| formula | density [g/cm³], experimental |
|---|---|
| TiO2 (Pbcn, TiO2 II (α-PbO2 type)) | 4.3 |
| NaNO3 (nitratine, specific gravity) | 2.3 |
| Na2SO4 (thenardite, at STP) | 2.7 |
| Sb (gray) | 6.7 |
| Tl2GeTe5 (P4/mbm, tetragonal) | 7.3 |
| CrSi (cubic, theoretical density) | 5.4 |
| CaMgSiO4 (monticellite (olivine type)) | 3.1 |
| Al (specific gravity relative to water at 4 C) | 2.7 |
| Fe3O4 (Fd-3m, magnetite, inverse spinel, theoretical density, printed as relative density) | 5.2 |
| Ca2SiO3(OH)2 (hillebrandite, listed as specific gravity) | 2.7 |
| TiO | 4.9 |
| HgS (metacinnabar, cubic) | 7.7 |
| RbV(SO4)2(H2O)12 (cubic alum, 293 K) | 1.9 |
| CaMoO4 (I41/a, powellite, calculated from X-ray cell) | 4.3 |
| CsTbGeS4 (orthorhombic, calculated from X-ray cell) | 4.3 |
| Mo2C (hexagonal) | 9.2 |
| KClO3 (monoclinic, specific gravity) | 2.3 |
| KCr(SO4)2(H2O)12 (298 K) | 1.8 |
| C (graphite) | 2.3 |
| CuAl6(PO4)4(OH)8(H2O)4 (turquoise) | 2.8 |
| CoFe2O4 | 5.2 |
| PbO (massicot (β)) | 9.6 |
| NaOCN (R3m, F5_1 type) | 1.9 |
| SiO2 (high quartz, high-temperature phase, stable 573-870 C) | 2.5 |